Measured properties

[measured] SiO2 (amorphous, substrate): linear thermal expansion coefficient = 0.4 10⁻⁶/K
[measured] LaCo0.6Ni0.4O3 (oxygen-nonstoichiometric (3-δ), may include chemical expansion, 298 to 1173 K): linear thermal expansion coefficient = 17.2 10⁻⁶/K
[measured] Al (98.8-99.6% Al, smoothed data, 195 to 273 K): linear thermal expansion coefficient = 22.2 10⁻⁶/K
[measured] SiO2 (amorphous, fused silica, 273 to 673 K): linear thermal expansion coefficient = 0.59 10⁻⁶/K